Experimental results

compound & method & density [g/cm³] \\
\hline
Ge (73 K) & experiment & 5.34 \\
NaClO4 (orthorhombic, 293 K) & experiment & 2.499 \\
K2S6 & experiment & 2.21 \\
ZnO (P63mc, wurtzite) & experiment & 5.676 \\
SnSO4 (Pnma) & experiment & 4.15 \\
RbCd4Ga5S12 (hexagonal, calculated from X-ray cell) & experiment & 4.085 \\
Pb2Cl2CO3 (phosgenite, specific gravity) & experiment & 6.08 \\
Sr(Cr0.5Os0.5)O3 (perovskite-type) & experiment & 7.075 \\
NbS2 & experiment & 4.4 \\
Co2F6(H2O)2 (298 K) & experiment & 2.192 \\
Ca0.8Sm0.2TiO3 (Pnma, ceramic, orthorhombic perovskite, X-ray density, 298 K) & experiment & 4.677 \\
Sr(Ga0.5Sb0.5)O3 (perovskite-type) & experiment & 6.319 \\
Na(NH4)HPO4(H2O)4 (stercorite) & experiment & 1.6 \\
S4N2 & experiment & 2.21 \\
MgSO4(H2O)7 (293 to 298 K) & experiment & 1.68 \\
Tl4PbI6 (Pbam) & experiment & 6.7 \\
Pb6Sb14S27 (hexagonal, calculated from X-ray cell) & experiment & 5.16 \\
TiBe2 (powder) & experiment & 3.21 \\
B (298 K) & experiment & 2.34 \\
KCl (NaCl type) & experiment & 1.99 \\
HfC (face-centered cubic, theoretical (fully dense)) & experiment & 12.67 \\
CoS & experiment & 5.95 \\
Mn7Zn4(AsO4)2(SiO4)2(OH)8 (kolicite) & experiment & 4.17 \\
CaMnB2O5(H2O) (roweite) & experiment & 2.92 \\